Mo5SiB2 (I4/mcm, Mo5SiB2 type (T2 phase)) by measurement -> superconducting temperature 5.6 K
HoBa2Cu3O7 (oxygen-annealed) by measurement -> superconducting temperature 93 K
B4LuRh4 (LuRh4B4 type (oC108)) by measurement -> superconducting temperature 6.2 K
Zr70Pd30 (amorphous) by measurement -> superconducting temperature 2.4 K
SN (polymeric (SN)x) by measurement -> superconducting temperature 0.26 K
InNb3 (prepared at high pressure and temperature) by measurement -> superconducting temperature 9.2 K
K3C60 (powder) by measurement -> superconducting temperature 19.3 K
Cu0.05ZrTe3 (Cu-intercalated, bulk superconductivity) by measurement -> superconducting temperature 3.8 K
BrMo6Se7 (hP15 (Mo6PbS8)) by measurement -> superconducting temperature 7.1 K
YBa2Cu3O7 (undoped end of substitution series, oxygen content nominal) by measurement -> superconducting temperature 90 K
KC8 (stage 1) by measurement -> superconducting temperature 0.125 K
Bi4O4S3 by measurement -> superconducting temperature 4.5 K
Ta5Nb35Hf20Re10Ti30 (Im-3m, bcc, arc-melted, nominal composition) by measurement -> superconducting temperature 4.38 K
Mo3Os by measurement -> superconducting temperature 11.68 K
Bi3Rh (β, like Bi3Ni, orthorhombic) by measurement -> superconducting temperature 3.2 K
Nb0.45Ti0.55 by measurement -> superconducting temperature 9.5 K
YbBa2Cu3O7.02 (Pmmm, orthorhombic) by measurement -> superconducting temperature 90 K
Bi1.5Pb0.5Sr2CuO5.75 (nominal composition) by measurement -> superconducting temperature 25 K
PdH (optimum, H-implanted at low temperature, H:Pd about 1) by measurement -> superconducting temperature 9 K
Nb3Ge by measurement -> superconducting temperature 22.5 K
LaBa2Cu3O7 (approximate; oxygen-deficient O7-delta, delta unspecified; transition about 10 K wide; conventionally processed) by measurement -> superconducting temperature 56 K
In by measurement -> superconducting temperature 3.415 K
Hf0.99Rh0.01 by measurement -> superconducting temperature 0.85 K
Y0.1429Sm0.1429Eu0.1429Dy0.1429Ho0.1429Yb0.1429Lu0.1429Ba2Cu3O7 (polycrystal, oxygen content 7-δ, nominal composition) by measurement -> superconducting temperature 91.4 K